Q: What Young's modulus has been measured for Mg (hcp)?
A: 45 GPa.

Task: give the experimental result for SrF2.
Answer: Young's modulus 89 GPa

Task: give the experimental result for La (polycrystal, as-cast ingot with voids and Si impurity, 298 K).
Answer: Young's modulus 39 GPa

Q: What Young's modulus has been measured for LiCaAlF6 (P-31c, trigonal, 300 K)?
A: 96 GPa.

Q: What Young's modulus has been measured for Si3N4 (ceramic, hot-pressed with 1% MgO, 298 K)?
A: 316 GPa.

Task: give the experimental result for Ta2O5 (film, about 1 um sputtered coating on stainless steel).
Answer: Young's modulus 108 GPa

Q: What Young's modulus has been measured for Al (fcc, along [111])?
A: 76 GPa.

Q: What Young's modulus has been measured for SiC (polycrystal)?
A: 490 GPa.

Task: give the experimental result for C (Fd-3m, diamond, natural diamond).
Answer: Young's modulus 1200 GPa

Task: give the experimental result for Au (polycrystal, random orientation).
Answer: Young's modulus 79 GPa

Q: What Young's modulus has been measured for SiC (ceramic, sintered SiC, 0% apparent porosity, 293 K)?
A: 420 GPa.

Task: give the experimental result for W2C (P63/mmc, Fe2N type).
Answer: Young's modulus 421 GPa